Measured properties

[experimental] Yb1.2Mo6S8 (R-3, Chevrel phase): superconducting temperature = 9.1 K
[experimental] MgCNi3 (Pm-3m, cubic anti-perovskite, approximate): superconducting temperature = 8 K
[experimental] Be (film): superconducting temperature = 9.75 K
[experimental] Ti0.5Nb0.25Hf0.25 (polycrystal, bcc, cold-worked 99.9%): superconducting temperature = 6.9 K
[experimental] AuBa2Ca3Cu4O11 (Pmmm, maximum Tc): superconducting temperature = 99 K
[experimental] Mo6Se8 (R-3, Chevrel): superconducting temperature = 6.4 K
[experimental] Mo6S8 (Chevrel): superconducting temperature = 1.6 K
[experimental] Nb0.06Ta0.94 (Im-3m, A2): superconducting temperature = 4.6 K
[experimental] (Mo0.6Ru0.4)82B18 (amorphous, metallic glass): superconducting temperature = 6.05 K
[experimental] SrTiO3: superconducting temperature = 0.43 K
[experimental] HgBa2Ca2Cu3O8 (P4/mmm, Hg-1223, approximate): superconducting temperature = 134 K
[experimental] Tl2Ba2CuO6 (Cmce, polycrystal, 2201, onset, oxygen-variable, furnace cooled in air from 860 C): superconducting temperature = 20 K